{"formula": "Ag2Se (P212121, α, orthorhombic, 298 K)", "source": "measured", "linear thermal expansion coefficient [10⁻⁶/K]": 35.4}
{"formula": "KCl (73 K)", "source": "measured", "linear thermal expansion coefficient [10⁻⁶/K]": 20}
{"formula": "V2AsC (211 MAX phase, along a)", "source": "measured", "linear thermal expansion coefficient [10⁻⁶/K]": 7.2}
{"formula": "Ba8Ga14.5Sn31.5 (clathrate type I, 100 to 200 K)", "source": "measured", "linear thermal expansion coefficient [10⁻⁶/K]": 9.6}
{"formula": "Ca(OH)2 (P-3m1, portlandite, CdI2 type, in the basal plane, 293 to 373 K)", "source": "measured", "linear thermal expansion coefficient [10⁻⁶/K]": 10}
{"formula": "CaWO4 (tetragonal, along a)", "source": "measured", "linear thermal expansion coefficient [10⁻⁶/K]": 11.2}
{"formula": "BeO (1873 K)", "source": "measured", "linear thermal expansion coefficient [10⁻⁶/K]": 12.8}
{"formula": "Si (500 K)", "source": "measured", "linear thermal expansion coefficient [10⁻⁶/K]": 3.606}
{"formula": "Ca2Al2FeSi3O12(OH) (epidote, tensor component alpha11, Cartesian axes, b unique, along x1, 298 K)", "source": "measured", "linear thermal expansion coefficient [10⁻⁶/K]": 3.13}
{"formula": "AlN (ceramic)", "source": "measured", "linear thermal expansion coefficient [10⁻⁶/K]": 5.4}
{"formula": "Ga (α, 223 to 293 K)", "source": "measured", "linear thermal expansion coefficient [10⁻⁶/K]": 20}
{"formula": "Lu (P63/mmc, hcp, 673 K)", "source": "measured", "linear thermal expansion coefficient [10⁻⁶/K]": 12.5}
{"formula": "Ho (along c, 293 K)", "source": "measured", "linear thermal expansion coefficient [10⁻⁶/K]": 17}
{"formula": "U (α, along c, 273 to 573 K)", "source": "measured", "linear thermal expansion coefficient [10⁻⁶/K]": 22.2}
{"formula": "Al3Fe (500 K)", "source": "measured", "linear thermal expansion coefficient [10⁻⁶/K]": 14.6}
{"formula": "CaSO4(H2O)2 (gypsum, principal value perpendicular to b, along principal axis 1, 298 to 373 K)", "source": "measured", "linear thermal expansion coefficient [10⁻⁶/K]": 1.6}
{"formula": "ZrSiO4 (zircon, along c)", "source": "measured", "linear thermal expansion coefficient [10⁻⁶/K]": 6.2}
{"formula": "PrOs4P12 (Im-3, skutterudite, 100 to 300 K)", "source": "measured", "linear thermal expansion coefficient [10⁻⁶/K]": 4.77}
{"formula": "RuO2 (tetragonal, along a, 298 K)", "source": "measured", "linear thermal expansion coefficient [10⁻⁶/K]": 6.8}
{"formula": "CaLa2S4 (I-43d, ceramic, cubic Th3P4 type)", "source": "measured", "linear thermal expansion coefficient [10⁻⁶/K]": 14.7}
{"formula": "SiO2 (quartz, typical value, in the basal plane)", "source": "measured", "linear thermal expansion coefficient [10⁻⁶/K]": 14}
{"formula": "TbBi (300 K)", "source": "measured", "linear thermal expansion coefficient [10⁻⁶/K]": 9.8}
{"formula": "Sn", "source": "measured", "linear thermal expansion coefficient [10⁻⁶/K]": 22.5}
{"formula": "Te (γ-Se type)", "source": "measured", "linear thermal expansion coefficient [10⁻⁶/K]": 18.2}
{"formula": "KH2PO4 (along a, 293 K)", "source": "measured", "linear thermal expansion coefficient [10⁻⁶/K]": 26.5}
{"formula": "Bi (along c, 100 K)", "source": "measured", "linear thermal expansion coefficient [10⁻⁶/K]": 16.85}
{"formula": "TaC0.82 (298 to 1273 K)", "source": "measured", "linear thermal expansion coefficient [10⁻⁶/K]": 6.52}
{"formula": "GaSb (negative minimum of expansion, 30 K)", "source": "measured", "linear thermal expansion coefficient [10⁻⁶/K]": -1}
{"formula": "SiC (ceramic, hot-pressed, 0% open porosity, 293 to 1273 K)", "source": "measured", "linear thermal expansion coefficient [10⁻⁶/K]": 4.6}
{"formula": "Ta2O5", "source": "measured", "linear thermal expansion coefficient [10⁻⁶/K]": 0.55}
{"formula": "BeO (1273 to 2273 K)", "source": "measured", "linear thermal expansion coefficient [10⁻⁶/K]": 10.1}
{"formula": "TiC (mean from room temperature to between 540 and 980 C)", "source": "measured", "linear thermal expansion coefficient [10⁻⁶/K]": 7.38}